Experimental results

Q: What band gap has been measured for AlN (P63mc, wurtzite, onset of energy-loss spectrum, EELS in STEM)?
A: 6.1 eV.

Q: What band gap has been measured for CuIn0.185Ga0.815Se2 (film, solar cell absorber, spectral response cutoff)?
A: 1.57 eV.

Q: What band gap has been measured for GaN (F-43m, zincblende)?
A: 3.28 eV.

Task: give the experimental result for CdS (cubic, 298 K).
Answer: band gap 2.5 eV

Q: What band gap has been measured for ZnGa2Te4 (298 K)?
A: 1.35 eV.

Task: give the experimental result for InP (Varshni Eg at 0 K, 0 K).
Answer: band gap 1.42 eV

Q: What band gap has been measured for GaN?
A: 3.37 eV.

Q: What band gap has been measured for CsGaGeS4 (orthorhombic)?
A: 3.18 eV.

Q: What band gap has been measured for CsZnGdTe3 (orthorhombic, approximate)?
A: 2.12 eV.

Task: give the experimental result for LaRhO3.
Answer: band gap 1.6 eV

Q: What band gap has been measured for Zn3In2S6 (E perpendicular to c, photocapacitance, 295 K)?
A: 2.76 eV.

Task: give the experimental result for ZnTe (F-43m, zincblende, 2 K).
Answer: band gap 2.39 eV

Task: give the experimental result for KCl (at zone centre, hydrogenic extrapolation of exciton lines, exciton series limit, 78 K).
Answer: band gap 8.69 eV

Task: give the experimental result for Si (approximate value, 300 K).
Answer: band gap 1.12 eV

Task: give the experimental result for PtSb2 (thermal gap, from intrinsic region 120-300 K, resistivity vs temperature).
Answer: band gap 0.11 eV

Task: give the experimental result for P (Cmce, black phosphorus, direct, bulk).
Answer: band gap 0.31 eV

Q: What band gap has been measured for Al2O3 (gate oxide on Si, before annealing)?
A: 7.0 eV.

Q: What band gap has been measured for CdGeAs2 (crystalline state, from electrical measurements, electrical)?
A: 0.53 eV.

Q: What band gap has been measured for GaSb (film, direct, luminescence peak position, photoluminescence)?
A: 0.81 eV.

Q: What band gap has been measured for PbTe (fcc, 0 K)?
A: 0.19 eV.

Task: give the experimental result for GaP (low temperature; from O threshold plus O donor binding energy, photoluminescence excitation spectroscopy).
Answer: band gap 2.35 eV

Q: What band gap has been measured for Mo6S3Br6 (Cmcm, (100) face, electronic (quasiparticle) gap, cleaved bulk surface, p-doped, scanning tunnelling spectroscopy)?
A: 1.64 eV.

Task: give the experimental result for AgGaP2Se6 (α, orthorhombic).
Answer: band gap 2.6 eV

Task: give the experimental result for ZnP2 (black modification (type 2), from D exciton series, E perpendicular to c, exciton series, 2 K).
Answer: band gap 1.6 eV

Task: give the experimental result for Bi2InTaO7.
Answer: band gap 2.81 eV

Q: What band gap has been measured for Zn3GaInS6 (hexagonal)?
A: 3.26 eV.

Task: give the experimental result for LiInTe2 (direct).
Answer: band gap 1.5 eV

Q: What band gap has been measured for ReSi1.75 (monoclinic, indirect)?
A: 0.12 eV.

Task: give the experimental result for Ag2BaSiS4 (tetragonal).
Answer: band gap 2.2 eV

Task: give the experimental result for As2S3 (monoclinic).
Answer: band gap 2.6 eV

Q: What band gap has been measured for Cs3Sb (cubic, approximately NaTl type, p-type)?
A: 1.6 eV.

Q: What band gap has been measured for CdSe?
A: 1.85 eV.